composition	bond length (measured) [Å]
Ba6Eu2Cu4Ga4Si38 (type-I clathrate, Eu guest to nearest cage atom, smaller E20 cage, for Eu-cage atom)	3.284
Ba1.14Mo8O16 (Mo1-O2 capping, distorted cluster, for Mo-O)	2.046
Cr(NH3)4F2I(H2O) (P21/m, trans isomer, for Cr-F)	1.89
SnF2 (α, shortest bond, first listed Sn site, for Sn-F)	2.057
C (graphite, within the layer plane, for C-C)	1.42
Ti2O3 (R-3c, corundum type, across shared octahedral face, for Ti-Ti, 868 K)	2.722
Cs2UO2Cl4 (equatorial U-Cl bond, not the shorter U-O bond, for U-Cl)	2.669
Cs2PdF6 (for Pd-F)	1.89
ZrCl4 (terminal Cl, for Zr-Cl)	2.31
Th2Co7 (P63/mmc, powder, α, Ce2Ni7 type, for Th-Th)	3.26
Na2UCl6 (for U-Cl)	2.641
PuFe2 (Fd-3m, Cu2Mg type, for Pu-Fe)	2.981